Laboratory data

Experiments find that Cd(CN)2 (298 K) has a density of 2.2 g/cm³. Experiment gives (PbO)3PbSO4(H2O) (powder, given as specific gravity) a density of 6.9 g/cm³. Experiment gives Cu12As4S13 (I-43m, tetrahedrite, 298 K) a density of 4.642 g/cm³. Experiments find that Pd (initial density of shock-wave sample) has a density of 11.95 g/cm³. Experiments find that CaS2O6(H2O)4 (rhombohedral) has a density of 2.18 g/cm³. Experiment gives NaAlSi3O8 (triclinic, 298 K) a density of 2.61 g/cm³. Experiment gives Ga2S (hexagonal) a density of 4.18 g/cm³. Experiment gives Na2S (Fm-3m, fluorite) a density of 1.86 g/cm³. Experiments find that Al2O3 (polycrystal, α, continuous fibre, >99% pure, nominal) has a density of 3.9 g/cm³. Experiment gives AgGaGe5Se12 (orthorhombic γ-phase, calculated from X-ray cell) a density of 4.6886 g/cm³. Experiments find that Pb (solid at melting point, 600.61 K) has a density of 11.05 g/cm³. Experiment gives BaAl2Si2O8 (paracelsian, X-ray density) a density of 3.34 g/cm³. Experiments find that ZrSi has a density of 5.654 g/cm³. Experiment gives Fe2O3 (polycrystal, 298 K) a density of 5.254 g/cm³. Experiments find that CaU6O19(H2O)11 (becquerelite) has a density of 5.1 g/cm³. Experiments find that Gd2(SO4)3 has a density of 4.2 g/cm³. Experiment gives GaSeBr a density of 3.96 g/cm³. Experiment gives PtS2 (P-3m1) a density of 7.66 g/cm³. Experiment gives TiF3 (powder) a density of 3 g/cm³. Experiment gives HfSi2 (orthorhombic, theoretical (X-ray) density) a density of 8.03 g/cm³. Experiment gives Tb3Fe27.0Cr2.0 (C2/m, powder) a density of 8.059 g/cm³. Experiment gives InAs a density of 5.61 g/cm³. Experiment gives NaCrSi2O6 (C2/c, ureyite, from X-ray cell, synthetic, almost pure) a density of 3.603 g/cm³. Experiments find that CsCdSmTe3 (orthorhombic, calculated from X-ray cell) has a density of 5.689 g/cm³.